[experimental] GaP: Debye temperature = 468 K